{"formula": "KH2PO4 (along c, 298 K)", "source": "experimental", "linear thermal expansion coefficient [10⁻⁶/K]": 44}
{"formula": "ZrO2 (monoclinic, along c, 1383 K)", "source": "experimental", "linear thermal expansion coefficient [10⁻⁶/K]": 13.6}
{"formula": "Pt (273 to 1273 K)", "source": "experimental", "linear thermal expansion coefficient [10⁻⁶/K]": 10.19}
{"formula": "SnO2 (P42/mnm, rutile)", "source": "experimental", "linear thermal expansion coefficient [10⁻⁶/K]": 3.4}
{"formula": "Ti (99.94% purity, mean value)", "source": "experimental", "linear thermal expansion coefficient [10⁻⁶/K]": 8.4}
{"formula": "SnTe (200 K)", "source": "experimental", "linear thermal expansion coefficient [10⁻⁶/K]": 20.4}
{"formula": "As (in the basal plane, 298 K)", "source": "experimental", "linear thermal expansion coefficient [10⁻⁶/K]": 1.2}
{"formula": "GaP (F-43m, sphalerite)", "source": "experimental", "linear thermal expansion coefficient [10⁻⁶/K]": 4.5}
{"formula": "U (α, along b, 298 K)", "source": "experimental", "linear thermal expansion coefficient [10⁻⁶/K]": 0.6}
{"formula": "La0.5Sr0.5Mn0.5Ti0.5O3 (in air, oxygen content 3-δ, 923 to 1223 K)", "source": "experimental", "linear thermal expansion coefficient [10⁻⁶/K]": 12.8}
{"formula": "MgO (1700 K)", "source": "experimental", "linear thermal expansion coefficient [10⁻⁶/K]": 16.7}
{"formula": "Ba8Pd3.8Ge42.2 (clathrate type I, 150 to 300 K)", "source": "experimental", "linear thermal expansion coefficient [10⁻⁶/K]": 10.89}
{"formula": "Ga2O3 (β, along [010], 1200 K)", "source": "experimental", "linear thermal expansion coefficient [10⁻⁶/K]": 5.84}
{"formula": "Hg0.7Cd0.3Te (225 K)", "source": "experimental", "linear thermal expansion coefficient [10⁻⁶/K]": 5.3}
{"formula": "Dy (P63/mmc, hcp, 298 K)", "source": "experimental", "linear thermal expansion coefficient [10⁻⁶/K]": 8.6}
{"formula": "TaC0.984 (γ, 298 to 1267 K)", "source": "experimental", "linear thermal expansion coefficient [10⁻⁶/K]": 6.64}
{"formula": "TiB2", "source": "experimental", "linear thermal expansion coefficient [10⁻⁶/K]": 4.6}
{"formula": "Au (298 K)", "source": "experimental", "linear thermal expansion coefficient [10⁻⁶/K]": 14}
{"formula": "Sn (β, in the basal plane)", "source": "experimental", "linear thermal expansion coefficient [10⁻⁶/K]": 15.8}
{"formula": "Sc2(WO4)3", "source": "experimental", "linear thermal expansion coefficient [10⁻⁶/K]": -2.2}
{"formula": "ZnS (F-43m, zincblende)", "source": "experimental", "linear thermal expansion coefficient [10⁻⁶/K]": 6.48}
{"formula": "Co (1023 K)", "source": "experimental", "linear thermal expansion coefficient [10⁻⁶/K]": 16.8}
{"formula": "Sb (polycrystal, cast, specific gravity 6.88, 263 K)", "source": "experimental", "linear thermal expansion coefficient [10⁻⁶/K]": 9.88}
{"formula": "Ir (soft, 273 to 373 K)", "source": "experimental", "linear thermal expansion coefficient [10⁻⁶/K]": 6.58}